## Ba0.07Sr0.93In2O4 (CaFe2O4 type)
Experimental results
unit cell: a = 9.86 Å, b = 3.27 Å, c = 11.52 Å

## Ni2P (P-62m, Ni2P type, annealed at 900 C, multiphase sample)
Experimental results
unit cell: a = 5.88 Å, c = 3.38 Å